- MgO (Fm-3m, NaCl type, adiabatic, 298 K): elastic constant C44 (experimental) 155.81 GPa
- Ag0.9267Mg0.0733 (298 K): elastic constant C44 (experimental) 45.2 GPa
- Pb(Mg0.2333Nb0.4667Ti0.3)O3: elastic constant C44 (experimental) 53.8 GPa